composition, source, elastic constant C55 [GPa]
"Al5SiO9.5 (mullite, 298 K)", experimental, 78.2
"Mg1.8Fe0.2SiO4 (olivine, ambient value from linear fit to pressure data, 298 K)", experimental, 77.2
"SiO2 (quartz, 298 K)", experimental, 58.65
"Mg2GeO4 (olivine, 298 K)", experimental, 66.1
"KAl3Si3O10(OH)2 (muscovite, 298 K)", experimental, 18
Ba2NaNb5O15 (orthorhombic 2mm), experimental, 66
"MgSiO3 (enstatite, orthorhombic, adiabatic, 298 K)", experimental, 76
"Na0.44Ca0.56Al1.56Si2.44O8 (plagioclase, twinned natural crystal, treated as monoclinic)", experimental, 34.1
"Na0.44Ca0.56Al1.56Si2.44O8 (plagioclase, natural An56, finely twinned, treated as monoclinic, X=a Y=b Z=c*)", experimental, 34.1
CaCO3 (aragonite), experimental, 26
Mg2SiO4 (forsterite), experimental, 80.9
"CaMgSi2O6 (diopside, 298 K)", experimental, 67